Measured properties

compound & method & unit cell \\
\hline
TmS & experiment & a = 5.41 Å \\
LiAlO2 (R-3m, α) & experiment & a = 2.799 Å, c = 14.18 Å \\